In the laboratory, Ca (average over range, 273 to 303 K) shows a heat capacity of 6 cal/(mol K).
According to lab measurements, S (β-monoclinic, 298.16 K) has a heat capacity of 5.65 cal/(mol K).
According to lab measurements, SiO2 (298 K) has a heat capacity of 11 cal/(mol K).
According to lab measurements, C (Fd-3m, diamond, 283.7 K) has a heat capacity of 1.354 cal/(mol K).